Values from experiment

According to lab measurements, C (diamond) has a bulk modulus of 440 GPa.
According to lab measurements, Si (cubic, from single-crystal elastic constants, 293 K) has a bulk modulus of 97.8 GPa.
In the laboratory, Ho (measurement temperature between 1 and 300 K) shows a bulk modulus of 39.7 GPa.
In the laboratory, YbB6 (200 K) shows a bulk modulus of 166 GPa.
In the laboratory, NaCl (isothermal, 298 K) shows a bulk modulus of 23.81 GPa.
In the laboratory, NaBr (polycrystal, cubic, polycrystalline average calculated from single-crystal elastic data, 293 K) shows a bulk modulus of 19 GPa.
According to lab measurements, Ag (Fm-3m, fcc, 300 K) has a bulk modulus of 103.8 GPa.
According to lab measurements, ZnS (cubic, from single-crystal elastic constants, 193 K) has a bulk modulus of 78.3 GPa.
According to lab measurements, ThO2 (Fm-3m, fluorite, 298 K) has a bulk modulus of 196 GPa.
In the laboratory, MgAl2O4 (spinel, from measured single-crystal elastic constants) shows a bulk modulus of 196 GPa.
In the laboratory, Cu shows a bulk modulus of 142.2 GPa.
In the laboratory, MnO (Fm-3m, manganosite, adiabatic, 298 K) shows a bulk modulus of 153 GPa.
In the laboratory, Dy (hexagonal, adiabatic, from single-crystal elastic constants, Voigt average, 573 K) shows a bulk modulus of 39.7 GPa.
In the laboratory, Mg2Si (Fm-3m, Voigt average from measured stiffnesses) shows a bulk modulus of 55 GPa.
In the laboratory, CdO (Fm-3m, halite) shows a bulk modulus of 148 GPa.
In the laboratory, SiO2 (quartz, isotropic aggregate value) shows a bulk modulus of 37 GPa.
In the laboratory, Mg(OH)2 (brucite, 298 K) shows a bulk modulus of 40 GPa.
According to lab measurements, Fe (P63/mmc, hcp, high-pressure phase, extrapolated to zero pressure, 300 K) has a bulk modulus of 169.7 GPa.
According to lab measurements, KCl0.205Br0.795 (adiabatic, 298 K) has a bulk modulus of 15.98 GPa.
According to lab measurements, Ne (Fm-3m, fcc) has a bulk modulus of 1.1 GPa.
According to lab measurements, CsCl (isothermal) has a bulk modulus of 18.2 GPa.
According to lab measurements, MgSiO3 (protoenstatite, adiabatic, 298 K) has a bulk modulus of 112 GPa.
In the laboratory, Pr (hexagonal) shows a bulk modulus of 28.8 GPa.
In the laboratory, YBa2Cu4O8 (powder) shows a bulk modulus of 112 GPa.
In the laboratory, Ar (fcc) shows a bulk modulus of 2.7 GPa.
According to lab measurements, Fe0.945O (wüstite, isothermal, pressure derivative assumed 4) has a bulk modulus of 157 GPa.
In the laboratory, RbI (Fm-3m, NaCl structure, 298 K) shows a bulk modulus of 11.08 GPa.
In the laboratory, CaSiO3 (perovskite, from high-pressure compression data, K0' = 4, not quenchable) shows a bulk modulus of 246 GPa.
According to lab measurements, YbS has a bulk modulus of 60 GPa.
According to lab measurements, EuTe (Fm-3m, 77.6 K) has a bulk modulus of 35.7 GPa.
According to lab measurements, NiCoFeCrPd (fcc, 3rd-order Birch-Murnaghan fit) has a bulk modulus of 168 GPa.
According to lab measurements, CaSO4(H2O)2 (gypsum, isotropic polycrystal average) has a bulk modulus of 42.5 GPa.